The band gap of CePt5 is 0 eV, as it is metallic.

CeBe13 is a metal (Eg = 0 eV).